Reported measurements

## MoO2Cl2(POCl3) (P21/c, for P-Cl)
Experimental results
bond length: 1.94 Å

## PtBi2 (P-3, h2, distorted CdI2 type, Pt_II site, shorter set of three, for Pt-Bi)
Experimental results
bond length: 2.66 Å

## Fe3Ge (hexagonal, for Fe-Ge)
Experimental results
bond length: 2.59 Å

## GaF3 (FeF3 type, for Ga-F)
Experimental results
bond length: 1.89 Å

## CsUF6 (R-3, KOsF6 type, for U-F)
Experimental results
bond length: 2.057 Å

## VF5 (mean of the 4 short bonds in MF6 octahedra, for V-F)
Experimental results
bond length: 1.69 Å

## (NH4)2Ce(NO3)6 (N-O(1'), metal-coordinated oxygen of one nitrate, for N-O)
Experimental results
bond length: 1.286 Å

## CsH3(SeO3)2 (phase I, O(5)-H(5), for O-H, 298 K)
Experimental results
bond length: 1.04 Å

## NI3(NH3) (N to chain-bridging I in NI4 tetrahedra, for N-I)
Experimental results
bond length: 2.3 Å

## Cu2Mg (Fd-3m, Cu2Mg type (C15), for Cu-Mg)
Experimental results
bond length: 2.92 Å

## Sr2PdO3 (Immm, powder, shortest of several Pd-O distances, for Pd-O)
Experimental results
bond length: 1.99 Å

## La2Ba2Cu2Ti2O11 (in-plane, approximate, for Cu-O)
Experimental results
bond length: 1.97 Å

## NaZnHP2O7 (shortest metal-oxygen distance, for Zn-O)
Experimental results
bond length: 2.02 Å

## Bi0.8Dy0.2FeO3 (Pnma, ceramic, two middle bonds of octahedron; sample also contains R3c phase, for Fe-O, 298 K)
Experimental results
bond length: 2.0226 Å

## Mn (cubic, for Mn-Mn, 298 K)
Experimental results
bond length: 2.258 Å

## Ru2Sn3 (chimney-ladder, tP20, for Ru-Sn)
Experimental results
bond length: 2.59 Å